| formula | extinction coefficient, measured |
|---|---|
| Ag (film, at 302 nm, sputtered) | 0.7 |
| MoSe2 (P63/mmc, at 400 nm, 2H) | 2.97 |
| Ge (at 562 nm, bulk sample) | 1.83 |
| Au (film, at 950 nm) | 5.691 |
| MoSi2 (I4/mmm, at 281.8 nm, C11b, along c) | 3.169 |
| Si (at 405 nm) | 0.33 |
| Si (at 15630 nm) | 0.000164 |
| SiO2 (at 8000 nm, quartz, along c) | 0.14379 |
| Sb (at 650 nm, in the basal plane) | 3.791 |
| As2Se3 (at 592 nm, along c) | 0.26 |
| InSb (at 620 nm, 300 K) | 1.83 |
| Ag (at 395 nm) | 1.91 |
| Pb (at 589 nm, solid, yellow light) | 3.48 |
| Ge (at 619.9 nm) | 1.05 |
| Se (at 633 nm, in the basal plane) | 0.6 |
| Nb (at 124 nm) | 1.05 |
| Cr5Si3 (film, at 399.9 nm, polycrystalline film) | 1.451 |
| Nd (film, at 395 nm, evaporated) | 1.2 |
| Cu (film, at 200 nm, evaporated copper) | 1.51 |
| TiSi2 (at 193.7 nm, C54, along b) | 1.883 |
| Cu (at 688.8 nm, 298 K) | 4.05 |
| Rh (at 590.4 nm) | 5.3 |
| Cu (film, at 600 nm) | 3.1 |
| Ag (at 226 nm) | 1.11 |
| Ge (at 200000 nm) | 0.00111 |
| LiF (at 10000 nm) | 0.0033 |
| GeO2 (amorphous, at 10000 nm, vitreous) | 0.47 |
| Ir3Si5 (film, at 1549.8 nm, polycrystalline film) | 2.263 |
| Cu (film, at 800 nm) | 5 |
| Ag (at 600 nm, bulk sample, 298 K) | 4.09 |
| As30Ge10S60 (amorphous, film, at 632.8 nm, after halogen lamp exposure) | 0.003 |
| Au (at 550 nm, fcc) | 2.324 |